Measured properties

composition, source, linear thermal expansion coefficient [10⁻⁶/K]
"H2O (P63/mmc, ice Ih, 273.15 K)", measured, 55
"RbHSO4 (along a, 100 K)", measured, 50
"Cd (hexagonal, 293 to 373 K)", measured, 30
"Cu (polycrystal, oxygen-free copper)", measured, 16.9
"Am (averaged over crystal directions, 300 K)", measured, 7.1
"CaCO3 (calcite, along c, 273 to 353 K)", measured, 26.3
"CdSe (P63mc, hexagonal, along c)", measured, 2.8
Zn (along c), measured, 63.4
"SiC (β, 873 K)", measured, 4.8
"Fe (polycrystal, approximate mean value, 298 to 1273 K)", measured, 12
"Mo2C (β, orthorhombic)", measured, 7.8
"Ti (polycrystal, commercial purity, grade 1)", measured, 8.8
"Pd (Fm-3m, fcc (A1), 273 to 373 K)", measured, 11.9
Ir (100 K), measured, 4
"Zr0.869Ti0.126Hf0.005 (polycrystal, forged alloy, 203 K)", measured, 4.96
Mo (700 K), measured, 5.5
"CaAl2Si2O8 (anorthite, along perpendicular to (001))", measured, 6
Zr (300 K), measured, 5.79
"PbMoO4 (I41/a, powder, scheelite, in the basal plane, 303 K)", measured, 8.73
"ZrO2 (P42/nmc, tetragonal, along c, 1423 to 2023 K)", measured, 14.4
CaAl2O4 (273 to 1473 K), measured, 6.8
Y2O3 (273 to 1273 K), measured, 8.2
Mo3Al (approximate), measured, 8
"Si3N4 (ceramic, sintered, typical commercial, 293 to 1273 K)", measured, 3.5
"Co (hcp, 293 K)", measured, 12.3
"Ti (polycrystal, commercially pure, wrought, 293 to 373 K)", measured, 8.6
"Al2O3 (ceramic, >99% alumina)", measured, 6.5
"SiC (ceramic, α, pressureless-sintered dense commercial ceramic, 298 to 1273 K)", measured, 4
"Np (α, along c, 293 to 548 K)", measured, 34
"La3Ga5.5Nb0.5O14 (langanite, along c)", measured, 5.06
ThO2 (293 to 1273 K), measured, 10.2
"Be (filament, 298 to 813 K)", measured, 15.3